Measured properties

Si (donor, optical ionisation energy, for Te) | measured | defect level below the conduction band 198.8 meV